Measured properties

compound	density (experimental) [g/cm³]
Ca3Fe2(SiO4)3 (demantoid (andradite garnet))	3.85
MgO (Fm-3m, periclase)	3.56
Bi2S3 (Pnma, bismuthinite, specific gravity of mineral)	6.8
BaZn2Sn2 (P4/nmm, CaBe2Ge2 type)	6.63